Values from experiment

| compound | thermal conductivity [W/(m K)], measured |
|---|---|
| C (graphite, 1273 K) | 62.7 |
| Cs (Im-3m, bcc, 293.15 K) | 35.9 |
| Ga0.025(Sn0.25Pb0.25Mn0.25Ge0.25)0.975Te (total thermal conductivity, 573 K) | 0.6 |
| W (298 K) | 182.9 |
| KBr (polycrystal, pressed at 8,000 atm, 273 K) | 3.8 |
| LaS (450 K) | 29.9 |
| K (Im-3m, bcc, 298 K) | 102.5 |
| Cu0.787Ni0.213 (polycrystal, 293 K) | 36.4 |
| Ti (973 K) | 20 |
| (Ti0.2Zr0.2Nb0.2Hf0.2Ta0.2)C (Fm-3m, ceramic, rock salt, spark plasma sintered, equimolar cations) | 6.4 |
| Fe (polycrystal, vacuum-melted electrolytic iron, mean grain count 170, 83 K) | 183 |
| Sr0.99La0.01SnO3 (perovskite, 1073 K) | 3.6 |
| Ge (Fd-3m, 500 K) | 33.8 |
| Be (polycrystal, 80 K) | 1600 |
| Se (amorphous, vitreous, 298 K) | 0.506 |
| Sr (Fm-3m, FCC, 298 K) | 35 |
| TaBe12 (tetragonal, 1033 K) | 30.6 |
| Be2C (Fm-3m, CaF2 type) | 21 |
| ZrO2 (ceramic, 673 K) | 2 |
| GaAs (F-43m, 500 K) | 27 |
| P (polycrystal, black, 300 K) | 12 |
| Hf (1273 K) | 20.9 |
| Pb (173 K) | 37 |
| NiO (ceramic, sintered, corrected to full density, 673 K) | 7.15 |